Zr₃Al₃C₅ is a metal, with no bandgap.

AlTh₂ has no bandgap: it is a metal.

The bandgap in Lu₃Al₅O₁₂ amounts to about 7.0 eV.

Ce₃Al₁₁ has a bandgap of 0 eV. It is a metal.